Values from experiment

formula	density (experimental) [g/cm³]
SrB6 (cubic, theoretical density from lattice)	3.44
K2FeCl5(H2O) (erythrosiderite)	2.37
Sr2(BN2)Cl (orthorhombic, X-ray density)	3.48
Sb2O4 (cervantite, typical value for natural mineral)	6.5
Na6Si2Se8 (monoclinic)	3.21
Mn5H2(PO4)4(H2O)3 (palaite)	3.15
Au1.05Cd0.95	14.11
Tl2S (carlinite)	8.39
Pb5Sb4S11 (P21/c, boulangerite)	6.2
Se (red monoclinic)	4.42
CrB (tetragonal)	6.14
PbSnS2	6.4
Cs2CO3	4.11
PO2	2.5
PbSO4 (orthorhombic, 298 K)	6.2
Al6Si2O13 (mullite, theoretical density, approximate)	3.19
PbBi4S7 (cannizzarite (bonchevite))	6.611
GaTe (monoclinic)	5.44
Ce (α (cubic))	8.23
LiInS2 (Pna21, orthorhombic)	3.54
BaMoO4 (I41/a, scheelite, X-ray density)	4.87
Te(OH)6 (P21/c, monoclinic, X-ray density)	3.05
Y3Al5O12 (100 K)	4.564
Mg2Si	1.9
NH4HCO3 (288 to 298 K)	1.59
Sn (α (diamond))	5.73
(Na2O)0.10(B2O3)0.90 (amorphous, annealed glass, batch composition)	2.038
Co3O4 (cubic, given as specific gravity)	6.07
Na3NbO4 (powder, form A, monoclinic, X-ray density, Z = 8)	3.84
La0.7Ca0.3MnO3 (powder, orthorhombic perovskite)	6.11
Sn (higher of two allotrope values, 293 K)	7.3
TlAl(SO4)2(H2O)12 (Pa-3, cubic alum)	2.32